Laboratory data

Researchers measured AgBr (for Cu, 343 to 678 K) and found that its diffusion prefactor D0 is 0.0504 cm²/s.
When Ce (δ (bcc), for Ce, 1018 to 1064 K) is measured, the diffusion prefactor D0 is 0.007 cm²/s.
Researchers measured Ag0.92Au0.08 (198Au tracer, for Au, 991 to 1213 K) and found that its diffusion prefactor D0 is 0.82 cm²/s.
Researchers measured Fe (Im-3m, polycrystal, α, for K, 773 to 1073 K) and found that its diffusion prefactor D0 is 0.036 cm²/s.
When Si (interstitial diffusion, for K) is measured, the diffusion prefactor D0 is 0.0011 cm²/s.
When Si (low impurity concentration, for Sb, along [111]) is measured, the diffusion prefactor D0 is 12.9 cm²/s.
Researchers measured PbSe (film, p-type epitaxial film, atomic hydrogen, for H) and found that its diffusion prefactor D0 is 1.1e-07 cm²/s.
Researchers measured Mg2SiO4 (olivine, for O, along [100]) and found that its diffusion prefactor D0 is 0.029 cm²/s.
Researchers measured InSb (with activation energy 1.1 eV, for Cd) and found that its diffusion prefactor D0 is 1e-05 cm²/s.
Researchers measured LiTaO3 (Y-cut, vapor source, for Zn, in the basal plane) and found that its diffusion prefactor D0 is 5.29e-05 cm²/s.
When CdF2 (vacancy mechanism, for F, 543 to 913 K) is measured, the diffusion prefactor D0 is 1e-06 cm²/s.
When Ag0.5Au0.5 (for Au, 903 to 1283 K) is measured, the diffusion prefactor D0 is 0.21 cm²/s.